Experimental results

[measured] Au5Sn (R3): Young's modulus = 76 GPa
[measured] Si (Fd-3m, diamond, in the (111) plane, 298 K): Young's modulus = 169 GPa
[measured] Li2Si (approximate, read from a plot): Young's modulus = 68 GPa
[measured] Cu (300 K): Young's modulus = 128.2 GPa
[measured] V (1073 K): Young's modulus = 124 GPa
[measured] B4C (ceramic, hot pressed, 21.7 wt% C): Young's modulus = 441 GPa
[measured] Al2O3 (ceramic, sintered, 3-7% porosity): Young's modulus = 360 GPa
[measured] Y (low reliability): Young's modulus = 63.3 GPa
[measured] Pt (Fm-3m, fcc): Young's modulus = 168 GPa
[measured] Pb (Fm-3m, fcc): Young's modulus = 15.69 GPa
[measured] C (amorphous, film, a-C, vacuum arc, 85-95% sp3): Young's modulus = 500 GPa
[measured] NaCl (polycrystal, 298 K): Young's modulus = 38 GPa
[measured] WC (ceramic, hot-pressed, W2C second phase present): Young's modulus = 697 GPa
[measured] Al2O3 (ceramic, 99.5% Al2O3 ceramic): Young's modulus = 372 GPa
[measured] BeO (fibre, tensile modulus): Young's modulus = 352 GPa
[measured] SiC (ceramic, hot-pressed): Young's modulus = 380 GPa
[measured] Al (typical value): Young's modulus = 69 GPa
[measured] Ti: Young's modulus = 105.2 GPa
[measured] Fe (α, bcc, along [100]): Young's modulus = 132 GPa
[measured] Ir (298 K): Young's modulus = 515 GPa
[measured] Pu (P21/m, polycrystal, alpha, cast, 99.50% purity, 298 K): Young's modulus = 95.1 GPa
[measured] Co: Young's modulus = 216 GPa
[measured] ZrC (ceramic, 297 K): Young's modulus = 360 GPa
[measured] Si (low-temperature limit): Young's modulus = 163.21 GPa
[measured] Al2O3 (sapphire, single-crystal filament, along filament axis): Young's modulus = 460 GPa
[measured] Pd (polycrystal, coarse-grained, 298 K): Young's modulus = 123 GPa
[measured] ZnSe: Young's modulus = 70.9 GPa
[measured] Fe (Im-3m, alpha, bcc, along [110]): Young's modulus = 230 GPa
[measured] SiO2 (amorphous, fused quartz, 296 K): Young's modulus = 73 GPa
[measured] Cu (C11000 commercial-purity copper, hard temper, 296 K): Young's modulus = 117 GPa
[measured] Cr (isotropic aggregate, 293 K): Young's modulus = 279 GPa
[measured] SiO2 (amorphous, drawn fibre): Young's modulus = 72.4 GPa